Reported measurements

As measured, Mg(ClO4)2 (given as specific gravity) is found to have a density of 2.6 g/cm³.
As measured, Fe (δ, solid at melting point, 1811 K) is found to have a density of 7.25 g/cm³.
Pb (approximate, rounded value) was studied experimentally, and its density equals 11 g/cm³.
As measured, NaF (Fm-3m) is found to have a density of 2.806 g/cm³.
HgSO4 was studied experimentally, and its density equals 6.5 g/cm³.
Pd (99.99% purity) was studied experimentally, and its density equals 12 g/cm³.
Ag2CrO4 was studied experimentally, and its density equals 5.52 g/cm³.
VO was studied experimentally, and its density equals 5.6 g/cm³.
BN (hexagonal, 293 K) was studied experimentally, and its density equals 2.255 g/cm³.
As measured, KSn2(PO4)3 (R-3, NASICON type, X-ray density, 298 K) is found to have a density of 3.9443 g/cm³.
As measured, Al (conductor material) is found to have a density of 2.7 g/cm³.
As measured, Ca5(PO4)3(OH) is found to have a density of 3.155 g/cm³.
As measured, SiC (298 K) is found to have a density of 3.22 g/cm³.
As measured, Cu0.20Y2Sn0.95S5 (orthorhombic, calculated from X-ray cell) is found to have a density of 4.696 g/cm³.
As measured, Ba2SnS4(H2O)11 (triclinic, calculated from X-ray cell) is found to have a density of 2.647 g/cm³.
As measured, Si2S2Br4 (orthorhombic) is found to have a density of 2.945 g/cm³.
TaN (hexagonal, theoretical density) was studied experimentally, and its density equals 14.36 g/cm³.
As measured, Cu5HoS4 (hexagonal Cu5RTe4 type) is found to have a density of 5.5 g/cm³.
As measured, KAl3Si3O10(OH)2 (muscovite, specific gravity of mineral) is found to have a density of 2.7 g/cm³.
As measured, Ce3B2N4 (orthorhombic, calculated from X-ray cell) is found to have a density of 6.86 g/cm³.
K2S5O6(H2O)1.5 (Pbcn, orthorhombic) was studied experimentally, and its density equals 2.112 g/cm³.
Zn (P63/mmc, hexagonal close packed, X-ray density, 298 K) was studied experimentally, and its density equals 7.134 g/cm³.
As measured, Pb (rounded value, 298 K) is found to have a density of 11.3 g/cm³.
As measured, Al2SiO5 (sillimanite, mineral, specific gravity) is found to have a density of 3.23 g/cm³.
As measured, Mg2SiO4 (olivine, 298 K) is found to have a density of 3.215 g/cm³.
Ge0.1Na0.9Sb0.9Te1.9 (cubic, calculated from lattice parameters; quenched, metastable) was studied experimentally, and its density equals 5.3 g/cm³.
Ti5Si3 (hexagonal) was studied experimentally, and its density equals 4.26 g/cm³.
As measured, XeO3 (solid) is found to have a density of 4.55 g/cm³.
As measured, PbS2O6(H2O)4 is found to have a density of 3.22 g/cm³.
In (tetragonal, 273 K) was studied experimentally, and its density equals 7.36 g/cm³.
MnTiO3 (R-3, pyrophanite (ilmenite type), from unit cell) was studied experimentally, and its density equals 4.603 g/cm³.
As measured, FeCr2S4 (Fd-3m, daubréelite, measured density, natural mineral) is found to have a density of 3.81 g/cm³.